Measured properties

Measurements on GaAs (3d, rounded value, for Ga) yield a core-level binding energy of 20 eV.
By experiment, one obtains for Zn (Zn 3s, C 1s reference 285 eV, for Zn) a core-level binding energy of 139.6 eV.